Reported measurements

As measured, FeTe2 (along c, 600 K) is found to have a linear thermal expansion coefficient of 15 10⁻⁶/K.